- SiC (P63mc, 6H, at above 2500 C, for Sc): solid solubility (lab-measured) 3.2e+17 per cm³
- SiC (for Be, 2573 K): solid solubility (lab-measured) 5e+19 per cm³